Laboratory data

formula	cohesive energy (lab-measured) [kJ/mol]
Au	364